Laboratory data

composition	isomer shift (measured) [mm/s]
Yb (174Yb 76 keV line, absorber relative to source of Yb in Lu metal, for Yb)	-0.26